compound	nanoindentation hardness (measured) [kgf/mm²]
Cu6Sn5 (powder, gas-atomised single-phase powder, given as Hv)	550